RbAg4I5 (incongruent) by measurement -> melting point 228 °C
CaMgSiO4 (monticellite, incongruent) by measurement -> melting point 1492 °C